Measured properties

When Ni ((110) face, binding energy relative to free H atom, for H) is measured, the heat of adsorption is 2.7 eV.

When NiO (film, (100) face, film on Ni(100), for CO) is measured, the heat of adsorption is 0.32 eV.